VC (Fm-3m, rock salt (B1), maximum over the composition range, near VC0.84) by measurement -> melting point 2920 K
H2 (solid, 99.8% parahydrogen, triple point) by measurement -> melting point 13.845 K
ThC2 by measurement -> melting point 2927 K
Nb (cubic) by measurement -> melting point 2743 K
Al2Se3 (α, monoclinic) by measurement -> melting point 1253 K
SiI3Cl by measurement -> melting point 276 K
Rb2WO4 by measurement -> melting point 1225 K
Cu by measurement -> melting point 1353 K
GeSe2 by measurement -> melting point 1013 K
CoTl4(P3O9)2 (incongruent) by measurement -> melting point 754 K
KI (Fm-3m, rocksalt) by measurement -> melting point 959 K
UB4 by measurement -> melting point 2803 K